Q: What bulk modulus has been measured for Ca3Fe2Si3O12 (Ia-3d, garnet, natural sample, K' fixed at 4, 300 K)?
A: 159 GPa.

Q: What bulk modulus has been measured for Cu0.9583Si0.0417?
A: 139 GPa.